Measurements on Ir (mean over 0-100 C, 273 to 373 K) yield a heat capacity of 25.1 J/(mol K).

By experiment, one obtains for Ti (α, 298 K) a heat capacity of 25.02 J/(mol K).

Measurements on NaNO3 (291 K) yield a heat capacity of 92.5 J/(mol K).

Measurements on Ru (cph, 273 K) yield a heat capacity of 23.3 J/(mol K).

Measurements on Ir (mean over the range, 285 to 373 K) yield a heat capacity of 26 J/(mol K).

By experiment, one obtains for Ca (298 K) a heat capacity of 26 J/(mol K).

Measurements on Ag (purest, 293 K) yield a heat capacity of 25.24 J/(mol K).

By experiment, one obtains for TiO2 (purity 99.6%, sample density 4.01 g/cm3, 296 K) a heat capacity of 55.2 J/(mol K).

Measurements on C (polycrystal, graphite, approximate average value, 298 K) yield a heat capacity of 8.65 J/(mol K).

Measurements on Fe (298 K) yield a heat capacity of 25.23 J/(mol K).

Measurements on Cu0.903Zn0.097 yield a heat capacity of 24 J/(mol K).

By experiment, one obtains for Cu (273 to 373 K) a heat capacity of 25 J/(mol K).

By experiment, one obtains for Na2B4O7(H2O)10 (borax, 308 K) a heat capacity of 615 J/(mol K).

By experiment, one obtains for Yb (Fm-3m, fcc) a heat capacity of 26 J/(mol K).

By experiment, one obtains for KCN (298 K) a heat capacity of 66 J/(mol K).

Measurements on Al (approximate value, temperature nominal, 273 K) yield a heat capacity of 24 J/(mol K).

By experiment, one obtains for Sr a heat capacity of 27.1 J/(mol K).

Measurements on Fe (approximate) yield a heat capacity of 25.7 J/(mol K).

By experiment, one obtains for Pb (standard conditions) a heat capacity of 26.9 J/(mol K).

Measurements on Zn yield a heat capacity of 27.5 J/(mol K).

Measurements on W (approximate) yield a heat capacity of 23.9 J/(mol K).

Measurements on Fe3O4 (magnetite, 273 K) yield a heat capacity of 140 J/(mol K).

By experiment, one obtains for SbCl3 (orthorhombic, solid) a heat capacity of 108 J/(mol K).

By experiment, one obtains for Si (298 K) a heat capacity of 19.5 J/(mol K).

Measurements on W (298.15 K) yield a heat capacity of 24.63 J/(mol K).

Measurements on Ca(PO3)2 (298 K) yield a heat capacity of 145.1 J/(mol K).

Measurements on Ru (P63/mmc, hcp) yield a heat capacity of 24.6 J/(mol K).

By experiment, one obtains for CuSO4(H2O)5 (298 K) a heat capacity of 280.33 J/(mol K).

By experiment, one obtains for Na2B4O7(H2O)5 (trigonal) a heat capacity of 384 J/(mol K).

By experiment, one obtains for Y3Al5O12 (garnet, 300 K) a heat capacity of 350 J/(mol K).

Measurements on Au (298 K) yield a heat capacity of 25.23 J/(mol K).

Measurements on Cu0.6Ni0.4 (273 K) yield a heat capacity of 25.8 J/(mol K).